{"formula": "Na4Sn2Se6(H2O)13 (triclinic)", "source": "lab-measured", "unit cell": "a = 7.106 Å, b = 10.33 Å, c = 19.009 Å"}
{"formula": "Ni50.7Mn33.4In15.6V0.3 (powder, martensite, modulated monoclinic, basic cell of modulated structure, 270 K)", "source": "lab-measured", "unit cell": "a = 4.336 Å, b = 5.683 Å, c = 4.321 Å"}